- TiO2 (rutile, approximate value, drift): electron mobility (experimental) 0.5 cm²/(V s)
- AlSb (bulk, approximate value, 300 K): electron mobility (experimental) 200 cm²/(V s)
- Sn (Fd-3m, α (grey, diamond)): electron mobility (experimental) 3600 cm²/(V s)
- GaAs (film, 3e+16 carriers per cm³, n-type, MOCVD, V/III 3, 300 K): electron mobility (experimental) 1522 cm²/(V s)
- C (Fd-3m, film, diamond, n-type, P-doped, about 5e19 cm-3 phosphorus, Hall): electron mobility (experimental) 2 cm²/(V s)
- HgS (natural crystal, maximum value, in the basal plane, 77 K): electron mobility (experimental) 49 cm²/(V s)
- GaAs (film, 4e+14 carriers per cm³, epitaxial, grown by MOCVD, 77 K): electron mobility (experimental) 140000 cm²/(V s)
- CdGa2S4 (I-4, thiogallate, rough value, 298 K): electron mobility (experimental) 60 cm²/(V s)
- CdTe (zincblende and wurtzite not distinguished, 300 K): electron mobility (experimental) 1050 cm²/(V s)
- GaAs (film, 1.1e+14 carriers per cm³, n-type vapour phase epitaxial, carriers given as N_D-N_A, Hall, 295 K): electron mobility (experimental) 8300 cm²/(V s)
- Cd0.22Hg0.78Te (film, 1.2e+13 carriers per cm³, n-type as-grown MBE layer, high-mobility electrons, Hall, 77 K): electron mobility (experimental) 129000 cm²/(V s)
- SnO2 (approximate, heavily doped n-type, 298 K): electron mobility (experimental) 50 cm²/(V s)
- CdAs2 (5e+14 carriers per cm³, tetragonal, n-type, approximate, along a, Hall, 297 K): electron mobility (experimental) 100 cm²/(V s)
- In2O3 (film, 1.8e+20 carriers per cm³, polycrystalline, H-doped n-type, annealed at 200 C, Hall): electron mobility (experimental) 130 cm²/(V s)
- Ge (Fd-3m, diamond, 300 K): electron mobility (experimental) 3750 cm²/(V s)
- InP (film, 3e+14 carriers per cm³, n-type, MOVPE from TBP, Hall, 77 K): electron mobility (experimental) 51000 cm²/(V s)
- SiC (298 K): electron mobility (experimental) 220 cm²/(V s)
- CdSc2S4 (Fd-3m, 1.4e+14 carriers per cm³, spinel, n-type, Li-doped): electron mobility (experimental) 41 cm²/(V s)
- CdS (P63mc, wurtzite, n-type, excess Cd, approximate, 298 K): electron mobility (experimental) 200 cm²/(V s)
- Si (298 K): electron mobility (experimental) 1417 cm²/(V s)
- Sn (Fd-3m, α (grey tin), diamond structure): electron mobility (experimental) 3000 cm²/(V s)
- SiC (β, 300 K): electron mobility (experimental) 1000 cm²/(V s)
- InGaZnO4 (amorphous, film, high-quality film, as deposited, 3-5e19 carriers per cm3, Hall): electron mobility (experimental) 15 cm²/(V s)
- GaN (film, 1.3e+19 carriers per cm³, n-type, Si-doped epitaxial film on sapphire, Hall): electron mobility (experimental) 178 cm²/(V s)
- InAs (representative value, 298 K): electron mobility (experimental) 30000 cm²/(V s)
- SiC (6H, approximate, high-purity material, along c): electron mobility (experimental) 100 cm²/(V s)
- Sn (grey tin, 298 K): electron mobility (experimental) 2000 cm²/(V s)
- TiO2 (Nb-doped, n-type, assuming one electron per Nb, oxygen activity 1e-10 atm, 1273 K): electron mobility (experimental) 0.1 cm²/(V s)
- Al0.67Ga0.33N (film, 2.9e+13 carriers per cm³, n-type, undoped, after hydrogen plasma passivation, Hall, 298 K): electron mobility (experimental) 59.6 cm²/(V s)
- C: electron mobility (experimental) 1800 cm²/(V s)
- GaAs (1e+14 carriers per cm³, n-type, liquid phase grown, 300 K): electron mobility (experimental) 9300 cm²/(V s)
- InN (film, MBE-grown, 300 K): electron mobility (experimental) 3570 cm²/(V s)